Measured properties

When Ag (native silver, isometric, specific gravity) is measured, the density is 10.5 g/cm³.
When Gd2SiO5 (Ce-doped) is measured, the density is 6.7 g/cm³.
When Li2Al2Si4O12 (alpha-spodumene) is measured, the density is 3.2 g/cm³.
When PbTiO3 is measured, the density is 7.96 g/cm³.
When BaNd2S4 (Pnma, CaFe2O4 type) is measured, the density is 4.83 g/cm³.
Researchers measured Cu (electrolytic copper, 293 K) and found that its density is 8.89 g/cm³.
Researchers measured C (Fd-3m, film, diamond, CVD film) and found that its density is 3.51 g/cm³.
Researchers measured Nb (bcc) and found that its density is 8.5 g/cm³.
When Al (polycrystal, worked) is measured, the density is 2.7 g/cm³.
Researchers measured SnO2 (cassiterite, given as specific gravity) and found that its density is 7 g/cm³.
Researchers measured Na6Pb3(PS4)4 (α, trigonal, calculated from X-ray cell, 173 K) and found that its density is 3.439 g/cm³.
Researchers measured Na8Al6Si6O24Cl2 (sodalite, natural mineral) and found that its density is 2.3 g/cm³.
When CuAl2 (body-centered tetragonal) is measured, the density is 4.34 g/cm³.
When NpO2 (cubic) is measured, the density is 11.11 g/cm³.
Researchers measured Na2Mg(SO4)2(H2O)4 (bloedite) and found that its density is 2.23 g/cm³.
Researchers measured SnO2 (cassiterite, mineral, listed as specific gravity) and found that its density is 7 g/cm³.